Experimental results

Rb2Se(S2O3)2(H2O)1.5 (Pbcn, orthorhombic) | lab-measured | density 2.8 g/cm³
Al2O3 (P-4m2, δ (deltalumite), calculated from X-ray cell) | lab-measured | density 3.7 g/cm³
Gd3Ge1.45Se7 (hexagonal, calculated from lattice parameters) | lab-measured | density 6.7 g/cm³
ZnO (hexagonal) | lab-measured | density 5.6 g/cm³
Tb2S3 (cubic) | lab-measured | density 6.3 g/cm³
Ca5Si6O17(H2O)5 (P1, clinotobermorite-1A (MDO2), triclinic, C-centred triclinic cell) | lab-measured | density 2.6 g/cm³
LiAlSi4O10 (petalite, natural crystal) | lab-measured | density 2.4 g/cm³
Na2HAsO4(H2O)12 (monoclinic) | lab-measured | density 1.7 g/cm³
CoAs3 (cubic) | lab-measured | density 6.5 g/cm³
Cu3SbS4 (famatinite, natural mineral, 298 K) | lab-measured | density 4.7 g/cm³
TaN (hexagonal) | lab-measured | density 14 g/cm³
GaP (F-43m, zincblende) | lab-measured | density 4.1 g/cm³
Sr3S(GeOS3) (orthorhombic, calculated from X-ray cell) | lab-measured | density 3.9 g/cm³
Cd(OH)2 (Cm, powder, γ, monoclinic Im) | lab-measured | density 4.9 g/cm³
PbF2 (291 K) | lab-measured | density 7.8 g/cm³
Hg (solid, 194.15 K) | lab-measured | density 14 g/cm³
Ir (290 K) | lab-measured | density 22 g/cm³
CuF2(H2O)2 (C2/m, direct density measurement, 298 K) | lab-measured | density 2.9 g/cm³
Pb2GeSe4 (α, monoclinic, calculated from X-ray cell) | lab-measured | density 6.7 g/cm³
Be (metal wire) | lab-measured | density 1.8 g/cm³
WC (hexagonal) | lab-measured | density 16 g/cm³
S (rhombic, printed as specific gravity) | lab-measured | density 2.1 g/cm³
Cu (99.99% Cu, 293 K) | lab-measured | density 8.9 g/cm³
ZrO2 (P42/nmc, tetragonal) | lab-measured | density 5.9 g/cm³